Measured properties

| formula | Young's modulus [GPa], experimental |
|---|---|
| Au (derived from single-crystal elastic compliances, along [111]) | 116.7 |
| CuCoNiCrAl0.5Fe (polycrystal, fcc, as-cast) | 114 |
| Y2BaCuO5 (in the basal plane) | 212.8 |
| BeO (ceramic, 99.5% pure, density 2.86 g/cm3) | 325 |
| Cu (annealed, 373 K) | 125 |
| Ge20Sb15Se65 (amorphous) | 19.1 |
| Ti (typical value, 298 K) | 116 |
| Al2O3 (polycrystal) | 372 |